Tl (P63/mmc, A3 (hexagonal closest-packed), for Tl-Tl) by measurement -> bond length 3.404 Å